Li0.214Zn0.562Cr0.214F2 (P42/mnm, rutile) | measured | unit cell a = 4.666 Å, c = 3.083 Å
Nd0.56Y0.44Al3(BO3)4 | measured | unit cell a = 9.314 Å, c = 7.278 Å
V3Ni (Pm-3n, Cr3Si type) | measured | unit cell a = 4.7 Å
Y3Fe27.4V1.6 (Nd3(Fe,Ti)29 type) | measured | unit cell a = 10.56 Å, b = 8.482 Å, c = 9.656 Å
Mg1.92Fe0.08SiO4 (forsterite) | measured | unit cell a = 4.758 Å, b = 10.207 Å, c = 5.988 Å
Li3NiCoMnO5.94F0.06 (R-3m, powder, α-NaFeO2 type) | measured | unit cell a = 2.865 Å, c = 14.252 Å
PbTaS3 (tetragonal) | measured | unit cell a = 4.08 Å, c = 11.97 Å
BaTe (Fm-3m, rock salt) | measured | unit cell a = 7 Å
LaMnO3.0445 (orthorhombic, GdFeO3 type, Pnma setting, 8.9% Mn4+) | measured | unit cell a = 5.72 Å, b = 7.698 Å, c = 5.53 Å
Ca2.89Mg0.11(PO4)2 (R3c, β) | measured | unit cell a = 10.401 Å, c = 37.316 Å
VO(PO4) (P4/n, α) | measured | unit cell a = 6.2 Å
MoSi2 (C11 tetragonal) | measured | unit cell a = 3.2 Å, c = 7.861 Å